Measured properties

Ce (298 K) | lab-measured | density 6.657 g/cm³
Be2C | lab-measured | density 2.42 g/cm³
AgBiSe2 (573 K) | lab-measured | density 7.72 g/cm³
ZrSiO4 (I41/amd, zircon) | lab-measured | density 4.56 g/cm³
Mn4B | lab-measured | density 6.865 g/cm³
Pt0.552Rh0.448 (298 K) | lab-measured | density 17.62 g/cm³
Fe (vacuum-melted electrolytic iron) | lab-measured | density 7.9 g/cm³
Pu (δ, fcc) | lab-measured | density 15.92 g/cm³
RhSb3 (Im-3, CoAs3 type, bracketed value, consistent with X-ray cell) | lab-measured | density 7.96 g/cm³
Lu (293 K) | lab-measured | density 9.85 g/cm³
SrF2 (80 K) | lab-measured | density 4.319 g/cm³
I2 (specific gravity at 60/60 F) | lab-measured | density 4.93 g/cm³
SiO2 (film, thermal oxide grown at 1100 C) | lab-measured | density 2.2 g/cm³
NaK2InAs2 (orthorhombic, calculated from X-ray cell) | lab-measured | density 3.461 g/cm³
BaI2 (printed as specific gravity) | lab-measured | density 5.15 g/cm³
UO2 (cubic) | lab-measured | density 10.75 g/cm³
Pb6Bi2S9 (C2/m, aschamalmite, calculated from X-ray cell) | lab-measured | density 7.33 g/cm³
HgI2 (α (red, tetragonal)) | lab-measured | density 6.3 g/cm³
Ho (298 K) | lab-measured | density 8.769 g/cm³
AgI (iodargyrite) | lab-measured | density 5.5 g/cm³
CsIO4 | lab-measured | density 4.26 g/cm³
BC0.47N0.85 (cubic, calculated from lattice parameter) | lab-measured | density 3.356 g/cm³
AlN | lab-measured | density 3.257 g/cm³
Ar (Fm-3m, fcc) | lab-measured | density 1.77 g/cm³
ZrC | lab-measured | density 6.75 g/cm³
P (α-white) | lab-measured | density 1.828 g/cm³
C (Fd-3m, diamond, natural) | lab-measured | density 3.52 g/cm³
MnO2 (tetragonal) | lab-measured | density 5.026 g/cm³
As2Se3 (P21/c, monoclinic, 293 K) | lab-measured | density 4.85 g/cm³
NiCO3 (rhombohedral, 299 K) | lab-measured | density 4.387 g/cm³
CoB | lab-measured | density 7.323 g/cm³
Ca(OH)2 (298 K) | lab-measured | density 2.3 g/cm³